composition, source, Young's modulus [GPa]
"C (amorphous, film, diamond-like carbon, hydrogen-free DLC, deposited at 1e-5 Pa)", measured, 650